Laboratory data

## Ni0.375Fe0.75Mn1.875O4 (spinel)
Experimental results
unit cell: a = 8.46 Å

## Pu (ε, 763 K)
Experimental results
unit cell: a = 3.636 Å

## NdNi2.67Sn5.44 (Im-3, GdNi2.67Sn5.44 type)
Experimental results
unit cell: a = 11.892 Å

## Na2CaAl4Si6O20(H2O)7 (gonnardite, orthorhombic)
Experimental results
unit cell: a = 13.19 Å, b = 13.32 Å, c = 6.55 Å